Take the bandgap of K₂Cu₂GeS₄ to be around 2.3 eV.

What is the bandgap of KIO₃? It is approximately 4.02 eV.